| composition | unit cell, measured |
|---|---|
| Tl2SiF6 (Fm-3m, cubic) | a = 8.568 Å |
| CrOBr (FeOCl type) | a = 3.863 Å, b = 3.232 Å |
| H2O (ice V, high-pressure phase recovered to zero pressure, 98 K) | a = 9.22 Å, b = 7.54 Å, c = 10.35 Å |
| Hg3(CO3)(OH)(H2O)2 (clearcreekite) | a = 6.76 Å, b = 9.58 Å, c = 10.931 Å |
| ZrTe5 (orthorhombic, c axis along chains) | a = 13.727 Å, b = 14.502 Å, c = 3.988 Å |
| ZrSiO4 (I41/a, scheelite) | c = 10.511 Å |
| Gd3Te2Li3O12 (Ia-3d, garnet) | a = 12.39 Å |
| Ti0.069Co0.931 (αCo (fcc)) | a = 3.573 Å |
| CuAlGeSe4 (tetragonal) | c = 5.389 Å |
| Nb2O5 (ρ, tetragonal) | c = 25.43 Å |
| La0.4Sr0.6Co0.4Fe0.6O3 (powder, cubic perovskite) | a = 3.851 Å |
| Cu5Sn (Pm-3m, CsCl type) | a = 2.97 Å |
| Ca2.89SiMg0.11O5 (M3) | a = 33.083 Å, b = 7.027 Å, c = 18.499 Å |
| Sm0.185Ta0.555W0.445O3 (cubic perovskite) | a = 3.844 Å |
| Hg0.8Mo0.2Sr2CuO4 (powder, 1201) | a = 3.797 Å, c = 8.818 Å |
| CaFe2As2 (orthorhombic) | c = 11.664 Å |
| Al3Mg2 (fcc cubic) | a = 28.28 Å |
| Pb5(PO4)3Br (P63/m, powder, apatite) | a = 10.07 Å, c = 7.37 Å |
| KO2 (β, cubic, high-temperature phase) | a = 6.09 Å |
| EuTe (Fm-3m) | a = 6.597 Å |
| SrFeO3 (P4/mmm, powder, tetragonal perovskite, oxygen-deficient (3-delta, delta not given), prepared in air) | a = 3.865 Å, c = 3.849 Å |
| UO2F (powder, monoclinic cell) | b = 6.81 Å |
| Ca0.3Sr0.7CuO2 (polycrystal, secondary phase in Tl-1212 sample) | a = 3.524 Å, b = 16.234 Å, c = 3.891 Å |
| Y15C19 (Sc15C19 type) | a = 7.94 Å, c = 15.88 Å |